[measured] Cu60Zr40 (amorphous, metallic glass): Vickers hardness = 540 kgf/mm²